Measured properties

Experiment gives AgCl (293 to 423 K) a volume thermal expansion coefficient of 103 10⁻⁶/K.
Experiment gives Fe2Al4Si5O18 (cordierite, unit cell, Mg fully replaced by Fe) a volume thermal expansion coefficient of 13 10⁻⁶/K.